{"formula": "Mn2TiO4 (spinel)", "source": "experimental", "unit cell": "a = 8.687 Å"}
{"formula": "BaCl2 (PbCl2 type)", "source": "experimental", "unit cell": "a = 9.333 Å, b = 7.823 Å, c = 4.705 Å"}
{"formula": "NpF4 (monoclinic)", "source": "experimental", "unit cell": "a = 12.64 Å, b = 10.7 Å, c = 8.36 Å"}
{"formula": "Ge3N4 (β, phenacite structure)", "source": "experimental", "unit cell": "a = 8.038 Å, c = 3.074 Å"}
{"formula": "P14Pd72Tl14 (P4/mmm, powder, AsPd5Tl type)", "source": "experimental", "unit cell": "a = 3.935 Å, c = 6.979 Å"}
{"formula": "Pr2Zr3(MoO4)9 (R-3c)", "source": "experimental", "unit cell": "a = 9.83 Å, c = 58.661 Å"}
{"formula": "Na2Ge4O9 (P63/m)", "source": "experimental", "unit cell": "a = 11.335 Å, c = 9.697 Å"}
{"formula": "PbSc0.5Nb0.5O3 (Pm-3m, cubic perovskite)", "source": "experimental", "unit cell": "a = 4.08 Å"}
{"formula": "Mn1.967Fe1.033O4 (Fd-3m, spinel, 1523 K)", "source": "experimental", "unit cell": "a = 8.626 Å"}
{"formula": "Ge0.5Pt0.5O2 (P42/mnm, powder, rutile)", "source": "experimental", "unit cell": "a = 4.465 Å, c = 3.009 Å"}
{"formula": "CuDy3.33Pb1.5S7 (monoclinic)", "source": "experimental", "unit cell": "a = 13.079 Å, b = 3.959 Å, c = 12.119 Å"}
{"formula": "FeS2 (Pa-3, pyrite)", "source": "experimental", "unit cell": "a = 5.409 Å"}